compound & method & volume thermal expansion coefficient [10⁻⁶/K] \\
\hline
Sr2MgWO6 (Fm-3m, cubic perovskite, 573 to 1473 K) & experiment & 36.5 \\
AgCl & experiment & 93 \\
NaF (298 K) & experiment & 98 \\
Ni (three times linear coefficient) & experiment & 40 \\
SiO2 (quartz) & experiment & 39 \\
Sn (β, 373 K) & experiment & 71.4 \\
Lu2O3 (Ia-3, Mn2O3 type, 293 K) & experiment & 17.6 \\
Cu (approximate value, 298 K) & experiment & 51 \\